V (Im-3m, bcc, for V-V, 293 K) by measurement -> bond length 2.6 Å